Experimental results

Q: What elastic constant C12 has been measured for (Fe0.52Ca0.01Mn0.46)3Al2Si3O12 (garnet)?
A: 111.2 GPa.

Task: give the experimental result for Si (80 K).
Answer: elastic constant C12 65 GPa

Task: give the experimental result for Ru (P63/mmc, hcp, 173 K).
Answer: elastic constant C12 187.3 GPa

Task: give the experimental result for Fe (Im-3m, bcc, adiabatic, 300 K).
Answer: elastic constant C12 134.6 GPa

Q: What elastic constant C12 has been measured for AgCl (230 K)?
A: 37.65 GPa.

Task: give the experimental result for Ho (P63/mmc, α, hcp, adiabatic, 300 K).
Answer: elastic constant C12 26 GPa

Task: give the experimental result for CuI (F-43m, sphalerite).
Answer: elastic constant C12 30.7 GPa

Task: give the experimental result for Al (293 K).
Answer: elastic constant C12 66 GPa

Task: give the experimental result for Al (300 K).
Answer: elastic constant C12 60.8 GPa

Task: give the experimental result for Na (adiabatic, 299 K).
Answer: elastic constant C12 6.24 GPa

Task: give the experimental result for Ni (293 K).
Answer: elastic constant C12 147.3 GPa

Q: What elastic constant C12 has been measured for Be (hexagonal, 150 K)?
A: 27.7 GPa.

Task: give the experimental result for C (graphite).
Answer: elastic constant C12 139 GPa

Task: give the experimental result for CaO (100 K).
Answer: elastic constant C12 64 GPa

Q: What elastic constant C12 has been measured for Cu0.71Zn0.29 (Fm-3m, A1, adiabatic, 298 K)?
A: 113.9 GPa.

Task: give the experimental result for Co (P63/mmc, hcp, 373 K).
Answer: elastic constant C12 164.3 GPa

Task: give the experimental result for Mg1.8Fe0.2SiO4 (Fd-3m, ringwoodite, hydrous sample, water content not in formula).
Answer: elastic constant C12 113 GPa

Q: What elastic constant C12 has been measured for ZnS (cubic)?
A: 67 GPa.

Task: give the experimental result for ZnTe (F-43m, sphalerite).
Answer: elastic constant C12 41 GPa

Task: give the experimental result for Be (hexagonal, 75 K).
Answer: elastic constant C12 27.6 GPa

Q: What elastic constant C12 has been measured for CsI (298 K)?
A: 6.61 GPa.

Task: give the experimental result for Ag (293 K).
Answer: elastic constant C12 93.5 GPa

Q: What elastic constant C12 has been measured for PbS (cubic)?
A: 29.8 GPa.

Q: What elastic constant C12 has been measured for NaBrO3?
A: 16.76 GPa.